Values from experiment

By experiment, one obtains for Ti0.9U0.1 (γ, chemical interdiffusion, for Ti-U, 1223 to 1348 K) a diffusion prefactor D0 of 0.0011 cm²/s.
Measurements on Tl (P63/mmc, hcp, for Au, along c) yield a diffusion prefactor D0 of 2e-05 cm²/s.
By experiment, one obtains for SiO2 (amorphous, oxygen gas diffusion, for O, 1073 to 1323 K) a diffusion prefactor D0 of 0.00027 cm²/s.
Measurements on NaCl (Fm-3m, rock salt, for Na) yield a diffusion prefactor D0 of 8.4 cm²/s.